Experimental results

Experiments find that Cd0.99Mn0.01Se (P63mc, wurtzite, linear coefficient at zero pressure of quadratic fit, 0-2 GPa, absorption edge in DAC, 298 K) has a pressure slope of the gap of 59 meV/GPa.
Experiment gives As2Se3 (amorphous, film, absorption edge shift at 1.98 eV photon energy, optical absorption edge, 274 K) a pressure slope of the gap of -76 meV/GPa.
Experiments find that GaN has a pressure slope of the gap of 42 meV/GPa.
Experiments find that GaAs (F-43m, zincblende, direct gap, linear term of quadratic fit, optical absorption edge fit, 300 K) has a pressure slope of the gap of 115 meV/GPa.